Laboratory data

As measured, MnO (face-centred cubic) is found to have a Néel temperature of 122 K.